| formula | activation energy of diffusion [eV], measured |
|---|---|
| Si (intrinsic diffusion, for Sb) | 3.65 |
| Ta (effective, alloy with 0.8 at.% D and 0.41 at.% N, for D, 210 to 300 K) | 0.16 |
| Zr3RhH3.7 (amorphous, high-temperature limit, non-Arrhenius below, for H, 442 to 566 K) | 0.36 |
| SiC (α, N doped, for C, along c, 2123 to 2423 K) | 8.2 |
| Cu (at 10% Sn, for Sn) | 1.7432 |
| KCl (solid-solid interface source, for Tl) | 1.08 |
| Al (bulk (lattice) path, for Al) | 1.4 |
| Al (for Al) | 1.31 |
| CdS (for Cu, 293 to 473 K) | 0.72 |
| Si (indirect, from dissociative nickel diffusion, for Si, 973 to 1173 K) | 4.5 |
| Si (tritium isotope, slow hydrogen species, intrinsic float-zone Si, for H, 673 to 773 K) | 0.53 |
| TlCl (for Tl, 563 to 663 K) | 1.1 |